formula & method & superconducting temperature [K] \\
\hline
YBa2Cu3O7 (ceramic, nominal composition, oxygen content 7-delta) & experiment & 91.4 \\
Nb3In (Pm-3n, β-W, synthesised at 40-70 kbar, 1100 C) & experiment & 9.2 \\
Si0.98B0.02 (film, boron-doped silicon, gas immersion laser doping) & experiment & 0.04 \\
Ta (Im-3m, A2) & experiment & 4.47 \\
Yb0.7Gd0.3Ba2Cu3O7 (ceramic, zero resistivity, sintered at 930 C, oxygen content nominal (7-delta)) & experiment & 91.8 \\
LaPt4Ge12 (filled skutterudite) & experiment & 8.27 \\
MgB2 (P6/mmm, AlB2 type) & experiment & 40 \\
Tl2Ba0.6Sr1.4CaCu2O8 (zero resistance) & experiment & 42 \\